composition, source, superconducting temperature [K]
ErRh4B4, experimental, 8.15
NbTc3, experimental, 10.5
"YNi2B2C (I4/mmm, film, grown in situ on MgO at 800 C, highest value obtained)", experimental, 15.3
"Cu1.2Mo6Se8 (Chevrel phase, rhombohedral)", experimental, 5.9
NbN, experimental, 15.4
"Ir3Lu (Fd-3m, C15)", experimental, 2.89
"TlBa2Ca2Cu3O9 (1223, ideal formula)", experimental, 110
"Tl2Ba2Ca2Cu3O10 (Tl-2223, nominal formula, Tl:Ba:Ca:Cu = 0.2:0.286:0.286:0.428)", experimental, 117
"Nd1.85Ce0.15CuO4 (ceramic, prepared in reduced atmosphere)", experimental, 20
La (hexagonal close-packed), experimental, 5.2
LaMo6Se8 (Mo6PbS8 type), experimental, 11.4
La1.85Ba0.15CuO4 (approximate value), experimental, 35